Reported measurements

In the laboratory, CaAl2(CO3)2(OH)4(H2O)3 (at 589 nm, alumohydrocalcite, least principal value) shows a refractive index of 1.5.